Reported measurements

compound, source, melting point [°C]
"ZrC (Fm-3m, B1 (NaCl), MC_x)", lab-measured, 3420